Experimental results

Mg2SiO4 (forsterite) was studied experimentally, and its melting point equals 2140 K.